By experiment, one obtains for V2GeC (P63/mmc, Cr2AlC type) a unit cell of c = 12.25 Å.
Measurements on ZnGa2Te4 (I-4, thiogallate) yield a unit cell of a = 5.94 Å.